Measured properties

GeO2 | lab-measured | cohesive energy 5 eV per atom